Measured properties

formula & method & linear thermal expansion coefficient [10⁻⁶/K] \\
\hline
CaSiO3 (β, mean, 298 to 973 K) & experiment & 5.9 \\
Au (700 K) & experiment & 16.4 \\
SiC (approximate) & experiment & 5.9 \\
Pr0.7Sr0.3Co0.2Fe0.6Al0.2O3 (ceramic, orthorhombic perovskite, in air, oxygen-deficient (O3-delta), 373 to 973 K) & experiment & 14.5 \\
Sr8Ga16Ge30 (type-I clathrate, 300 to 973 K) & experiment & 14.1 \\
NbC (293 to 973 K) & experiment & 6.95 \\
Po (298 K) & experiment & 23 \\
Pd & experiment & 11.88 \\